Experimental results

[experimental] C (Fd-3m, diamond, enthalpy of atomization): cohesive energy = 717 kJ/mol
[experimental] Co (enthalpy of atomization): cohesive energy = 426 kJ/mol
[experimental] Ge (enthalpy of atomisation): cohesive energy = 374.5 kJ/mol
[experimental] Lu (atomization enthalpy at 0 K, 0 K): cohesive energy = 428 kJ/mol
[experimental] Fe (enthalpy of atomization at room temperature, 298 K): cohesive energy = 415 kJ/mol
[experimental] Am (sublimation enthalpy at 298 K, 298 K): cohesive energy = 284 kJ/mol
[experimental] Dy (enthalpy of atomisation): cohesive energy = 290.4 kJ/mol
[experimental] Ti (standard atomisation enthalpy at 298 K, 298.15 K): cohesive energy = 469 kJ/mol
[experimental] Cs (enthalpy of atomisation at 298 K, not 0 K, 298 K): cohesive energy = 76.5 kJ/mol
[experimental] Hf: cohesive energy = 611 kJ/mol
[experimental] Ru (sublimation enthalpy to monatomic gas at 298 K, 298 K): cohesive energy = 642.7 kJ/mol
[experimental] Fe (sublimation enthalpy to atoms at 298 K, 298 K): cohesive energy = 415.5 kJ/mol